Values from experiment

Task: give the experimental result for AlBr3 (298 K).
Answer: standard entropy 180.3 J/(mol K)

Q: What standard entropy has been measured for Al(OH)3 (gibbsite, 298 K)?
A: 70.1 J/(mol K).

Q: What standard entropy has been measured for As (α, 298 K)?
A: 35.1 J/(mol K).

Task: give the experimental result for SnSb2Te4 (298 K).
Answer: standard entropy 357.2 J/(mol K)

Q: What standard entropy has been measured for KBr (298.15 K)?
A: 95.86 J/(mol K).

Task: give the experimental result for FeSiF6(H2O)6 (high-temperature form, 298.15 K).
Answer: standard entropy 447.5 J/(mol K)

Task: give the experimental result for Ti2O3 (trigonal, 298 K).
Answer: standard entropy 79 J/(mol K)

Task: give the experimental result for CaCO3 (trigonal).
Answer: standard entropy 92 J/(mol K)

Task: give the experimental result for Al(NO3)3(H2O)6 (298 K).
Answer: standard entropy 468 J/(mol K)

Q: What standard entropy has been measured for Ca2MgSi2O7 (akermanite, 298 K)?
A: 212 J/(mol K).

Q: What standard entropy has been measured for BaF2 (α, 298.15 K)?
A: 96.4 J/(mol K).

Task: give the experimental result for As4O6 (monoclinic, 298 K).
Answer: standard entropy 234 J/(mol K)

Task: give the experimental result for Sn (gray, 298 K).
Answer: standard entropy 45 J/(mol K)

Q: What standard entropy has been measured for MnTiO3 (298 K)?
A: 105.9 J/(mol K).

Task: give the experimental result for KBO2 (trigonal).
Answer: standard entropy 80 J/(mol K)

Q: What standard entropy has been measured for PbCO3 (cerussite, 298.15 K)?
A: 130.96 J/(mol K).

Q: What standard entropy has been measured for Au2O3 (cubic, 298 K)?
A: 130.3 J/(mol K).

Q: What standard entropy has been measured for CaSO4(H2O)0.5 (298 K)?
A: 130.54 J/(mol K).

Q: What standard entropy has been measured for CaSiO3 (pseudowollastonite, 298 K)?
A: 84.46 J/(mol K).

Q: What standard entropy has been measured for U3O7 (298 K)?
A: 250.53 J/(mol K).

Q: What standard entropy has been measured for KBrO3 (298 K)?
A: 149 J/(mol K).

Task: give the experimental result for Ca(OH)2 (298 K).
Answer: standard entropy 83.4 J/(mol K)

Q: What standard entropy has been measured for Na3PO4 (tetragonal, 298 K)?
A: 174 J/(mol K).

Q: What standard entropy has been measured for HgS (black, 298 K)?
A: 88.3 J/(mol K).